Measured properties

- CuLuSe2 (P-3, trigonal): density (experimental) 7.35 g/cm³
- Ag (average specific gravity): density (experimental) 10.5 g/cm³
- Ca (cubic, 293 K): density (experimental) 1.55 g/cm³
- K4Pb6(PO4)4(SO4)2 (hexagonal, calculated from X-ray cell): density (experimental) 5.324 g/cm³
- Dy (initial density of shock samples): density (experimental) 8.52 g/cm³
- ZrO2 (baddeleyite, pigment, from specific gravity): density (experimental) 5.69 g/cm³
- Mg3Mn3B2O10 (pinakiolite): density (experimental) 3.88 g/cm³
- C (graphite, natural graphite, 293 K): density (experimental) 2.25 g/cm³
- ZnSe (P63mc, wurtzite): density (experimental) 5.266 g/cm³
- Al2F2SiO4 (topaz): density (experimental) 3.563 g/cm³
- Mg2SiO4 (Fd-3m, γ (ringwoodite), 298 K): density (experimental) 3.563 g/cm³
- UO2(TeO3) (Pca21, schmitterite): density (experimental) 6.88 g/cm³
- ZnO (bulk): density (experimental) 5.665 g/cm³
- Sb (rhombohedral): density (experimental) 6.62 g/cm³
- (NH4)2CuCl4(H2O)2: density (experimental) 1.98 g/cm³
- Sm4S3(Si2O7) (calculated from the X-ray cell): density (experimental) 5.89 g/cm³
- K4MnCl6 (chloromanganokalite, natural mineral, specific gravity): density (experimental) 2.31 g/cm³
- Ba(Ca0.5Re0.5)O3 (perovskite-type): density (experimental) 6.794 g/cm³
- SrSiO3 (monoclinic): density (experimental) 3.65 g/cm³
- Pr3Pd20Ge6 (Fm-3m, Cr23C6 type): density (experimental) 10.29 g/cm³
- Ca3Al2(SiO4)3 (grossular garnet, natural hessonite variety, typical value): density (experimental) 3.65 g/cm³
- PbS (Fm-3m, galena, given as specific gravity, natural mineral): density (experimental) 7.57 g/cm³
- CsSb: density (experimental) 4.58 g/cm³
- LiTaO3 (R3c): density (experimental) 7.3 g/cm³
- N2H6Cl2 (solid, 293 K): density (experimental) 1.42 g/cm³
- Al2O3 (α): density (experimental) 3.96 g/cm³
- V2.724S4 (C2/m, V3S4 type, V-deficient V3S4): density (experimental) 4.1 g/cm³
- Pb2B2S5 (monoclinic): density (experimental) 5.75 g/cm³
- Cu2CdGeS4 (orthorhombic, calculated from X-ray cell): density (experimental) 4.6 g/cm³
- Pt0.899Ir0.101 (10% Ir, taken as weight percent): density (experimental) 21.6 g/cm³
- AuAgTe4 (P2/c, sylvanite): density (experimental) 8.16 g/cm³
- Na2B4O5(OH)4(H2O)3 (R32, tincalconite, X-ray density): density (experimental) 1.91 g/cm³